Another example is CuInSnSe4, with a band gap of about 0.71 eV. With a band gap of approximately 0.8 eV, BiCuSeO is a semiconductor.